- CrMn2O4 (tetragonal spinel): unit cell (measured) a = 8.33 Å, c = 8.75 Å
- NbI3 (powder, hexagonal): unit cell (measured) a = 6.61 Å, c = 6.82 Å
- KAlSiO4 (P6322, kalsilite, hydrothermally synthesized): unit cell (measured) a = 5.16 Å, c = 8.7 Å
- Ce0.198Th0.802 (299 K): unit cell (measured) a = 5.08 Å
- HgO (montroydite): unit cell (measured) a = 6.61 Å, b = 5.52 Å, c = 3.52 Å
- Ni3Si2 (hexagonal): unit cell (measured) a = 7.63 Å, c = 9.57 Å
- Zr3P (Ti3P type): unit cell (measured) a = 10.8 Å, c = 5.36 Å
- PdZr2 (I4/mmm, C11b): unit cell (measured) a = 3.3 Å, c = 10.88 Å
- ZrMo2 (Fd-3m, MgCu2 type (C15)): unit cell (measured) a = 7.59 Å
- KCa3Al2(SiO4)(Si2O7)(PO4) (levantite): unit cell (measured) a = 12.1 Å, b = 5.11 Å, c = 10.83 Å
- NaCl (Fm-3m, powder, halite): unit cell (measured) a = 5.62 Å
- Cd0.5Pb9.5(PO4)6(OH)2 (P63/m, apatite): unit cell (measured) a = 9.86 Å, c = 7.36 Å
- NHS7 (orthorhombic): unit cell (measured) a = 7.61 Å, b = 8.04 Å, c = 13.03 Å
- Ca10(SiO4)(PO4)4(SO4)(OH)2 (P63/m, apatite): unit cell (measured) a = 9.44 Å, c = 6.96 Å
- Bi2Sr2Ca3Cu4O12 (film, n=4 (2234), c-axis oriented MBE film, nominal composition, oxygen content not determined): unit cell (measured) c = 43 Å
- Nd0.6Sr0.4Co0.9Fe0.1O3 (powder, orthorhombic GdFeO3-type perovskite, oxygen content 3-delta): unit cell (measured) a = 5.37 Å, b = 5.42 Å, c = 7.6 Å